Experimental results

[experimental] CaAl12O19 (at 589 nm, along c): refractive index = 1.8
[experimental] Ti (at 632.8 nm, in ultrahigh vacuum): refractive index = 3.2
[experimental] CsV(SO4)2(H2O)12 (at 589 nm, alum): refractive index = 1.5
[experimental] Na2MoO4: refractive index = 1.7
[experimental] ZrO2 (infrared): refractive index = 1.9
[experimental] As2Se3 (amorphous, at 400000 nm, 298 K): refractive index = 3
[experimental] Sb2O3 (powder): refractive index = 2.1
[experimental] Ca3Si2O7 (at 589 nm, rankinite, least principal value): refractive index = 1.6
[experimental] CuFe2(PO4)2(OH)2 (at 589 nm, least principal value): refractive index = 1.8
[experimental] Na3PO4(H2O)12 (at 589 nm, in the basal plane, 298 K): refractive index = 1.4
[experimental] Ca2Al2SiO7 (P-421m, at 589 nm, gehlenite, greatest principal value): refractive index = 1.7
[experimental] GaAs (F-43m, zincblende, n0): refractive index = 3.6
[experimental] Mg3Nd2(NO3)12(H2O)24 (at 589 nm, hexagonal, along c): refractive index = 1.5
[experimental] CaMnSiO4 (at 589 nm, least principal value): refractive index = 1.7
[experimental] BaCdCl4(H2O)4 (at 589 nm, middle principal value): refractive index = 1.6
[experimental] Er(BrO3)3(H2O)9 (at 589 nm, greatest principal value): refractive index = 1.6